Measured properties

compound & method & piezoelectric coefficient d33 [pC/N] \\
\hline
Pb(Mn0.3333Sb0.6667)0.05(Zr0.52Ti0.48)0.95O3 (ceramic, maximum, 4 mol% ZnO added, sintered at 1000 C) & experiment & 335 \\
K0.44Na0.52Li0.04Nb0.76Ta0.2Sb0.04O3 (ceramic) & experiment & 253 \\
AlN (P63mc, wurtzite, 298 K) & experiment & 5 \\
K0.5Na0.5NbO3 (ceramic, hot pressed, poled ceramic) & experiment & 127 \\
Bi3TiNbO9 (ceramic, poled ceramic) & experiment & 5 \\
BaTiO3 (ceramic, templated grain growth, reduced domain and grain size, 298 K) & experiment & 788 \\
K0.48Na0.48Li0.04Nb0.8Ta0.2O3 (ceramic, sintered at 1178 °C) & experiment & 165 \\
Ba0.14K0.4Bi0.44TiO3 (ceramic, perovskite, 298 K) & experiment & 95 \\
Na0.5K0.5NbO3 (ceramic, perovskite, orthorhombic, poled, hot pressed) & experiment & 160 \\
K0.4605Na0.5145Bi0.025Nb0.9025Sb0.0475Zr0.05O3 (film, perovskite, R-T phase coexistence, effective converse coefficient (pm/V), highest value, [001]-textured sol-gel film, along [001]) & experiment & 250 \\
Ba0.76Bi0.12Na0.12TiO3 (ceramic) & experiment & 55 \\
K0.46Na0.54NbO3 (ceramic, K4CuNb8O23-added (hard), poled ceramic) & experiment & 97 \\
(Bi0.5Na0.5)0.7(Bi0.5K0.5)0.3TiO3 (ceramic, 0.2 wt% La2O3 added) & experiment & 155 \\
Na0.4606Bi0.4606Ba0.0588Sr0.02TiO3 (ceramic) & experiment & 184 \\
Ba0.9Ca0.1Ti0.84Zr0.16O3 (ceramic) & experiment & 328 \\
Pb(Sc0.5Nb0.5)0.57Ti0.43O3 (ceramic, perovskite, composition near morphotropic phase boundary) & experiment & 504 \\
PbMg0.233Nb0.467Ti0.3O3 (<001>-oriented commercial crystal, SICCAS, along [001]) & experiment & 2000 \\
Na0.49Bi0.49Ba0.02TiO3 (rhombohedral perovskite, poled, maximum over poling field, pseudocubic axes, along [111], 298 K) & experiment & 30 \\
Pb(Ti0.46Zr0.54)O3 (ceramic, perovskite, rhombohedral, poled) & experiment & 152 \\
(Pb0.86Gd0.08La0.06)(Zr0.52Ti0.48)O3 (ceramic) & experiment & 299 \\
Pb0.952Ba0.024Sr0.024(Sc0.5Nb0.5)0.16(Mg0.3333Nb0.6667)0.17(Ni0.3333Nb0.6667)0.17Zr0.13Ti0.37O3 (ceramic, perovskite, poled ceramic) & experiment & 850 \\
ZnO & experiment & 12 \\
PbZr0.62Ti0.38O3 (ceramic, sintered in oxygen, poled at 4 MV/m) & experiment & 41 \\
Ba0.06Bi0.47Na0.47TiO3 (ceramic) & experiment & 125 \\
PbZr0.75Ti0.25O3 (ceramic, poled, doped with 1 mol% Nb2O5) & experiment & 125 \\
LiNbO3 & experiment & 6 \\
Na0.395K0.07Bi0.465Ba0.07TiO3 (ceramic, low field) & experiment & 135 \\
(Bi0.5Na0.5)0.94Ba0.06TiO3 (film, effective d33 of substrate-clamped film, (001)-textured, sol-gel on LaNiO3-buffered platinized Si, along [001]) & experiment & 43 \\
Bi0.37Pb0.63Sc0.37Ti0.63O3 (ceramic, perovskite, approximate, nanostructured, about 80 nm grains, poled at 150 C with 4 kV/mm) & experiment & 40 \\
AlN (film, effective, converse effect, sputtered film) & experiment & 4.2 \\
ZnO (hexagonal 6mm) & experiment & 12 \\
((K0.5Na0.5)(Nb0.965Sb0.035)O3)0.96(CaZrO3)0.01((Bi0.5K0.5)HfO3)0.03 (ceramic, 001-textured, F001 98%) & experiment & 700 \\